By experiment, one obtains for Lu1.8Yb0.2O3 (10% Yb-doped Lu2O3, 92 K) a thermal conductivity of 32 W/(m K).

By experiment, one obtains for Si (1273 K) a thermal conductivity of 25 W/(m K).

By experiment, one obtains for Si3N4 (1000 K) a thermal conductivity of 8.7 W/(m K).

Measurements on La2Zr2O7 (ceramic, 1073 K) yield a thermal conductivity of 1.4 W/(m K).

Measurements on CdTe (F-43m, zincblende) yield a thermal conductivity of 6.2 W/(m K).

Measurements on Y3Al5O12 (laser rod material) yield a thermal conductivity of 13 W/(m K).

Measurements on Ni0.78Cr0.22 (composition read as wt%, 293 K) yield a thermal conductivity of 13 W/(m K).

Measurements on V (400 K) yield a thermal conductivity of 33 W/(m K).

By experiment, one obtains for MoS2 (monolayer, exfoliated, in the basal plane, 300 K) a thermal conductivity of 84 W/(m K).

By experiment, one obtains for SiC (4H, 300 K) a thermal conductivity of 420 W/(m K).

Measurements on Sc (77 K) yield a thermal conductivity of 14 W/(m K).

By experiment, one obtains for Si3N4 (ceramic, 298 K) a thermal conductivity of 35 W/(m K).

Measurements on U (Cmcm, alpha, approximate, at alpha-beta transition, 938 K) yield a thermal conductivity of 42 W/(m K).

By experiment, one obtains for Ba8.01Ga16.61Si28.93 (3.2e+21 carriers per cm³, type I clathrate, total, 298 K) a thermal conductivity of 2 W/(m K).

By experiment, one obtains for CuO (ceramic, 366.5 K) a thermal conductivity of 16 W/(m K).

By experiment, one obtains for AlN (ceramic, fired in N2 with carbon, 8 um grains, reduced oxygen, 298 K) a thermal conductivity of 272 W/(m K).

By experiment, one obtains for Ti (99.9% pure, 273.2 K) a thermal conductivity of 22 W/(m K).

By experiment, one obtains for Cr2O3 (1273 K) a thermal conductivity of 10 W/(m K).

By experiment, one obtains for Nb (1200 K) a thermal conductivity of 68 W/(m K).

Measurements on Fe3O4 (magnetite, approximate value) yield a thermal conductivity of 6 W/(m K).

By experiment, one obtains for AlN (ceramic, commercial sintered ceramic) a thermal conductivity of 220 W/(m K).

By experiment, one obtains for V (solid at melting point, 2185 K) a thermal conductivity of 51 W/(m K).

Measurements on Fe (293 K) yield a thermal conductivity of 81 W/(m K).

Measurements on MnSi (80 K) yield a thermal conductivity of 8.5 W/(m K).

Measurements on Fe (673 K) yield a thermal conductivity of 47 W/(m K).

By experiment, one obtains for H2O (ice) a thermal conductivity of 2.1 W/(m K).

Measurements on Y2SiO5 (C2/c, Yb-doped laser crystal) yield a thermal conductivity of 3.6 W/(m K).

Measurements on InAs (2e+16 carriers per cm³, n-type, carriers at 77 K, 80 K) yield a thermal conductivity of 170 W/(m K).

Measurements on Hg (solid, along c, 150 K) yield a thermal conductivity of 36 W/(m K).

Measurements on PbTe (Fm-3m, rock-salt, lattice part, 298 K) yield a thermal conductivity of 2.2 W/(m K).

By experiment, one obtains for TiO2 (P42/mnm, rutile, in the basal plane, 400 K) a thermal conductivity of 6 W/(m K).

By experiment, one obtains for TiB2 (300 K) a thermal conductivity of 64 W/(m K).